Ni0.8Fe2.2O4 (along [111], 298 K) | lab-measured | saturation magnetostriction -4 10⁻⁶
Fe3O4 (along [100], 173 K) | lab-measured | saturation magnetostriction -21 10⁻⁶
Fe78Si10B12 (amorphous) | lab-measured | saturation magnetostriction 30 10⁻⁶
Mn0.60Fe2.40O4 (along [100], 293 K) | lab-measured | saturation magnetostriction -5 10⁻⁶
Ni77.1Mn22.7 (polycrystal, quenched, disordered, 90 K) | lab-measured | saturation magnetostriction -0.15 10⁻⁶
Ni72Fe18Rh10 (film, 100 Å thick) | lab-measured | saturation magnetostriction 0.7 10⁻⁶
Ni (relative length change of rod at magnetic saturation) | lab-measured | saturation magnetostriction -33 10⁻⁶
Co0.5Fe0.5 (along [111], 293 K) | lab-measured | saturation magnetostriction 41 10⁻⁶
Fe (bcc, 298 K) | lab-measured | saturation magnetostriction -7 10⁻⁶
Fe0.894Si0.106 (along [111], 77 K) | lab-measured | saturation magnetostriction 2 10⁻⁶
Tb3Fe5O12 (along [111], 4.2 K) | lab-measured | saturation magnetostriction 2460 10⁻⁶
Tm3Fe5O12 (Ia-3d, garnet, along [111], 196 K) | lab-measured | saturation magnetostriction -11.3 10⁻⁶